Reported measurements

PtS2 (298 K) | lab-measured | heat capacity 15.748 cal/(mol K)
Ni (constant pressure, 293 K) | lab-measured | heat capacity 6.1 cal/(mol K)
Hg2SO4 (298 K) | lab-measured | heat capacity 31.5 cal/(mol K)
BeCl2 (β, 298 K) | lab-measured | heat capacity 14.92 cal/(mol K)
PbMoO4 (292 to 322 K) | lab-measured | heat capacity 30.4 cal/(mol K)
Tc | lab-measured | heat capacity 5.8 cal/(mol K)
Ca10(PO4)6(OH)2 (hydroxyapatite, wet-chemical sample calcined at 1100 C, 298.15 K) | lab-measured | heat capacity 180.16 cal/(mol K)
C (graphite, 284 K) | lab-measured | heat capacity 1.92 cal/(mol K)